When Ta3MnN3.85 (P63/mmc, powder, γ'-MoC type) is measured, the unit cell is a = 3.023 Å, c = 10.49 Å. Researchers measured LaFeO3 (orthorhombic) and found that its unit cell is b = 5.565 Å.